Reported measurements

## SiO2 (film, Si 2p, oxide layer grown on SiBN fibre at 1300 C in air, for Si)
Measured results
core-level binding energy: 104 eV

## TiO2 (P42/mnm, film, rutile, Ti 2p1/2, Ti4+, C 1s at 284.6 eV, for Ti)
Measured results
core-level binding energy: 464.6 eV

## Fe2O3 (maghemite, Fe 2p1/2, nanocrystalline porous pellet, for Fe)
Measured results
core-level binding energy: 724.3 eV

## Te (3p3/2, for Te)
Measured results
core-level binding energy: 818.5 eV

## FeS2O3 (S 2p, lower of two peaks, C 1s reference 285 eV, for S)
Measured results
core-level binding energy: 164.1 eV

## Ag (3p3/2, for Ag)
Measured results
core-level binding energy: 572.7 eV

## Co (2p3/2, for Co)
Measured results
core-level binding energy: 778 eV

## WS2 (2p1/2, for S)
Measured results
core-level binding energy: 164 eV

## Si (2p, bulk component, Si(001) substrate under about 1 nm BaF2, for Si)
Measured results
core-level binding energy: 99.01 eV

## Pr (5s, for Pr)
Measured results
core-level binding energy: 37.4 eV

## LiF (F 1s, for F)
Measured results
core-level binding energy: 685.9 eV

## K2HgI4 (powder, 2p3/2, relative to vacuum, charging-corrected with C 1s = 290.0 eV, for K)
Measured results
core-level binding energy: 298 eV